Reported measurements

In the laboratory, Na8Eu2(Si2Te6)2 shows a unit cell of a = 7.648 Å.

According to lab measurements, FePSe3 (R3, FePSe3 type) has a unit cell of a = 6.262 Å.

According to lab measurements, Ce2S3 (cubic) has a unit cell of a = 8.628 Å.

In the laboratory, PbCO3 (cerussite) shows a unit cell of a = 5.19 Å, b = 8.44 Å, c = 6.15 Å.